Laboratory data

According to lab measurements, InP ((001) face, p-type, laterally homogeneous contact, from barrier versus ideality factor, with Au) has a Schottky barrier for holes of 0.79 eV.
In the laboratory, Si (p-type, thin PtSi film, detector array, with PtSi) shows a Schottky barrier for holes of 0.277 eV.
According to lab measurements, Si (p-type, after 550 C sintering, with Al) has a Schottky barrier for holes of 0.35 eV.
In the laboratory, Si (p-type Si, infrared detector diode, with CoSi2) shows a Schottky barrier for holes of 0.44 eV.